ZnS (infrared, 8-12 micron band) was studied experimentally, and its Abbe number equals 23.
As measured, SrF2 is found to have a Abbe number of 93.4.
GaAs (for 8-12 um infrared band, not visible) was studied experimentally, and its Abbe number equals 110.
SiO2 (amorphous, e line, F' and C' lines, 293 K) was studied experimentally, and its Abbe number equals 68.4.
CaF2 (fluorite, d line, F and C lines, 293 K) was studied experimentally, and its Abbe number equals 95.4.
As measured, CaCO3 (R-3c, calcite, ordinary ray, in the basal plane) is found to have a Abbe number of 48.8.
As measured, KI (293 K) is found to have a Abbe number of 23.2.
As measured, MgAl2O4 (ceramic, spinel) is found to have a Abbe number of 60.7.
SiO2 (amorphous, d line, F and C lines, 293 K) was studied experimentally, and its Abbe number equals 67.7.
KCl (sylvite, 293 K) was studied experimentally, and its Abbe number equals 44.13.
As measured, BeF2 (amorphous, glass) is found to have a Abbe number of 107.
As measured, SiO2 (amorphous, e line) is found to have a Abbe number of 68.
NaCl was studied experimentally, and its Abbe number equals 42.7.
As measured, LiF is found to have a Abbe number of 99.8.
As measured, Zr0.9Y0.2O2.1 (cubic, ZrO2-10 mol% Y2O3) is found to have a Abbe number of 30.